{"formula": "CePdSi3 (I4mm, BaNiSn3 type)", "source": "experimental", "magnetic order": "antiferromagnetic"}
{"formula": "Rh2CoSb (tetragonally distorted Heusler)", "source": "experimental", "magnetic order": "ferromagnetic"}